LiNbO3 (at 633 nm, r22, unclamped, absolute value, congruent, 1.5 mol% ZrO2, 298 K) by measurement -> Pockels coefficient 6.1 pm/V